Laboratory data

[experimental] La4PrCrTi3O15 (ceramic, at 4.7 GHz): static permittivity = 33
[experimental] TiO2 (P42/mnm, polycrystal, rutile, approximate): static permittivity = 115